{"formula": "TmMn2 (P63/mmc, hexagonal Laves C14)", "source": "experimental", "magnetic order": "ferromagnetic"}
{"formula": "Fe2O3 (γ, spinel type, bulk, collinear spins)", "source": "experimental", "magnetic order": "ferrimagnetic"}
{"formula": "Mn5Ge3 (P63/mcm, polycrystal, D8_8 type)", "source": "experimental", "magnetic order": "ferromagnetic"}
{"formula": "NdMn0.42Ge2 (Cmcm, CeNiSi2 type)", "source": "experimental", "magnetic order": "antiferromagnetic"}